Table 5. Band gap of some solids
Material	$E_g$ (eV)
gold diantimonide (AuSb2)	0
Pb3Sb8S15	1.6